Measured properties

Q: What melting point has been measured for Mg(NO3)2(H2O)6 (monoclinic)?
A: 89 °C.

Task: give the experimental result for K2Ag2SnSe4 (monoclinic, approximate).
Answer: melting point 510 °C

Task: give the experimental result for AgBr (Fm-3m, rock-salt).
Answer: melting point 434 °C

Task: give the experimental result for Bi12GeO20 (approximate, melt growth temperature).
Answer: melting point 930 °C

Task: give the experimental result for (XeF6)2(IrF5).
Answer: melting point 135 °C

Task: give the experimental result for ZnCl2 (hexagonal).
Answer: melting point 318 °C

Task: give the experimental result for Ho2O3.
Answer: melting point 2367 °C

Q: What melting point has been measured for Al2Cu (I4/mcm, θ, C16)?
A: 591 °C.

Task: give the experimental result for TaBr4 (incongruent).
Answer: melting point 392 °C

Q: What melting point has been measured for AlBr3?
A: 98 °C.

Task: give the experimental result for PbBi2Se4 (incongruent).
Answer: melting point 725 °C

Q: What melting point has been measured for Br (solid)?
A: -7 °C.

Q: What melting point has been measured for AgI?
A: 558 °C.

Task: give the experimental result for RbI.
Answer: melting point 645 °C

Q: What melting point has been measured for La3Ga5.5Ta0.5O14 (langasite type)?
A: 1450 °C.

Task: give the experimental result for Ca2GeO4 (congruent).
Answer: melting point 1900 °C

Q: What melting point has been measured for ZrSi2 (Cmcm, C49, ZrSi2 type)?
A: 1604 °C.

Q: What melting point has been measured for CdTe?
A: 1098 °C.

Task: give the experimental result for AgGaSe2.
Answer: melting point 883 °C

Q: What melting point has been measured for MgSO4(H2O)7?
A: 48.5 °C.

Q: What melting point has been measured for H2 (solid, normal hydrogen)?
A: -259.19 °C.

Q: What melting point has been measured for I(SO3F)3?
A: 32.2 °C.

Q: What melting point has been measured for Gd2O3?
A: 2425 °C.

Task: give the experimental result for Dy2SnSe4 (incongruent).
Answer: melting point 920 °C

Task: give the experimental result for Mn2Nb.
Answer: melting point 1480 °C

Task: give the experimental result for Ni (fcc).
Answer: melting point 1450 °C

Task: give the experimental result for TaCl5 (monoclinic).
Answer: melting point 216 °C

Task: give the experimental result for As2S3 (orpiment).
Answer: melting point 312 °C

Task: give the experimental result for NiTi.
Answer: melting point 1300 °C

Q: What melting point has been measured for MgSiO3 (protoenstatite)?
A: 1557 °C.

Task: give the experimental result for KReO4.
Answer: melting point 555 °C

Q: What melting point has been measured for Co3B (incongruent (peritectic))?
A: 1110 °C.